composition, source, Young's modulus [GPa]
"Cu (polycrystal, commercial-purity copper C12300, 477.6 K)", experimental, 110
"Cu12Sb4S13 (tetrahedrite, synthetic)", experimental, 34
"Mo (fibre, tensile modulus)", experimental, 358
"Si (film, polycrystalline LPCVD film, annealed 2 h at 1100 C)", experimental, 166
"Si (Fd-3m, diamond, on (111) plane, along in (111) plane)", experimental, 169
"W (bcc, along [100], 298 K)", experimental, 384.73
ThO2 (cubic), experimental, 240
Mo (298 K), experimental, 316.9
"Al2O3 (film, effective modulus E*, sputtered coating on Ti alloy, low crystallinity)", experimental, 170.3
"Ni (Fm-3m, polycrystal, fcc, commercial purity)", experimental, 207
"Ho (hexagonal, 298 K)", experimental, 67.1
"Ni (polycrystal, electrodeposited at 50 mA/cm2, sulfamate bath, in-plane tension)", experimental, 160
Al, experimental, 75
"Fe (Im-3m, ferrite (bcc), 771 K)", experimental, 176
W (drawn wire), experimental, 400
"Si3N4 (ceramic, sintered, typical grade)", experimental, 290
"GdPdBi (polycrystal, half-Heusler)", experimental, 102
"Si3N4 (whisker, along its length)", experimental, 379
"Fe (Im-3m, bcc, along [110])", experimental, 211
"Al2O3 (sapphire, 298 K)", experimental, 420
Cd (hexagonal), experimental, 62.27
"LiSrAlF6 (P-31c, trigonal, 300 K)", experimental, 109
"Al2O3 (R-3c, α, sapphire, along 75° to c)", experimental, 386
"Hf0.44Zr0.44Ti0.12CoSb0.8Sn0.2 (polycrystal, half-Heusler)", experimental, 221